Laboratory data

By experiment, one obtains for Cu2ZnGeS4 (I-42m, stannite, direct, 300 K) a band gap of 2.25 eV.

Measurements on NaCl (Fm-3m, rock-salt, approximate) yield a band gap of 8.5 eV.

By experiment, one obtains for Se (grey selenium, 300 K) a band gap of 1.8 eV.

By experiment, one obtains for PbGeS3 (monoclinic) a band gap of 2.57 eV.

By experiment, one obtains for GaAs (film, MOCVD epitaxial layer, band edge, 12 K) a band gap of 1.52 eV.

By experiment, one obtains for K0.3MoO3 (single-particle gap 2Delta of charge density wave state) a band gap of 0.12 eV.

By experiment, one obtains for GaAs (F-43m, sphalerite, at Γ) a band gap of 1.43 eV.

By experiment, one obtains for ZnS (F-43m, sphalerite, approximate value) a band gap of 3.6 eV.